Laboratory data

[measured] GaN (F-43m, zincblende): density = 6.08 g/cm³
[measured] CoSbS (Pbca, paracostibite, natural mineral, measured density): density = 6.9 g/cm³